Q: What linear thermal expansion coefficient has been measured for LiAlSi5O12 (polycrystal, 293 to 673 K)?
A: 0.75 10⁻⁶/K.

Task: give the experimental result for La (averaged over directions, 300 K).
Answer: linear thermal expansion coefficient 5 10⁻⁶/K

Q: What linear thermal expansion coefficient has been measured for U (α, along [100], 298 to 923 K)?
A: 36.7 10⁻⁶/K.

Q: What linear thermal expansion coefficient has been measured for HfC (polycrystal, 298 to 1273 K)?
A: 6.3 10⁻⁶/K.